According to lab measurements, Mg2SiO4 has a melting point of 1900 °C.